Measured properties

## Mg2SiO4 (modified spinel)
Experimental results
unit cell: a = 5.694 Å, b = 11.467 Å, c = 8.248 Å

## TaB2 (hexagonal)
Experimental results
unit cell: a = 3.085 Å

## Y3Co5Ni8B2 (P6/mmm, 298 K)
Experimental results
unit cell: a = 4.966 Å, c = 10.887 Å

## Cu2O2(UO2)3(CO3)2(OH)2(H2O)4 (roubaultite)
Experimental results
unit cell: a = 7.767 Å, b = 6.924 Å, c = 7.85 Å